Task: give the experimental result for Bi2Sr2CaCu2O8 (Bi-2212, annealed at 745 C in 0.3 mbar O2, 100 K).
Answer: resistivity 189 μΩ cm